Experiment gives HgCl2 (4f5/2, ref Au 4f7/2 84.0 eV, for Hg) a core-level binding energy of 105.7 eV.

Experiments find that Ba (N5, for Ba) has a core-level binding energy of 90 eV.

Experiments find that Ti (2s, relative to Fermi level, for Ti) has a core-level binding energy of 560.9 eV.

Experiments find that Ni (3s, for Ni) has a core-level binding energy of 111.5 eV.

Experiment gives Sr (3d3/2, for Sr) a core-level binding energy of 135.8 eV.

Experiment gives Zn0.9Co0.1O (film, Zn 2p3/2, nominal composition, sputtered at 60 W, C 1s at 285 eV, for Zn) a core-level binding energy of 1022.2 eV.

Experiment gives Pt (4d5/2, for Pt) a core-level binding energy of 314 eV.

Experiment gives InAs (4d, relative to valence band maximum, for In) a core-level binding energy of 17.43 eV.